Values from experiment

composition & method & unit cell \\
\hline
Cs2KFe(CN)6 (P21/n setting, 295 K) & experiment & a = 11.145 Å, b = 8.131 Å, c = 7.664 Å \\
Fe2.15Mg0.78O4 (powder, maghemite) & experiment & a = 8.352 Å, c = 24.97 Å \\
Al3La (hexagonal, precipitate in Ti alloy) & experiment & a = 6.667 Å, c = 4.616 Å \\
Pr2PbSe4 (cubic) & experiment & a = 8.996 Å \\
Sr4Ru3O10 (298 K) & experiment & a = 5.498 Å, b = 5.5 Å, c = 28.596 Å \\
CaTb0.5Ta0.5O3 (monoclinic perovskite) & experiment & a = 4.03 Å, b = 4.03 Å, c = 4.03 Å \\
Pu (δ′, body-centered tetragonal, 738 K) & experiment & a = 3.34 Å, c = 4.44 Å \\
KPO3 (HT (high-temperature form), Bbmm setting) & experiment & a = 12.94 Å, b = 4.54 Å, c = 5.92 Å \\
Ta2V3Ge (P63/mmc, C14 Laves, approximate composition) & experiment & a = 5.048 Å, c = 8.278 Å \\
AgAsMg (F-43m, MgAgAs type) & experiment & a = 6.24 Å \\
SmI2 (powder, high-temperature form) & experiment & a = 15.13 Å, b = 8.15 Å, c = 7.84 Å \\
ThCo5 (P6/mmm, CaZn5 type) & experiment & a = 5.01 Å, c = 3.97 Å \\
LaHg (Pm-3m, CsCl type) & experiment & a = 3.864 Å \\
Sr2Si5N8 & experiment & a = 5.712 Å, b = 6.817 Å, c = 9.336 Å \\
SrSO4 & experiment & a = 8.377 Å, b = 5.371 Å, c = 6.854 Å \\
Na6(H2O)8(ZnPO4)6 (P-43n, sodalite, 298 K) & experiment & a = 8.836 Å \\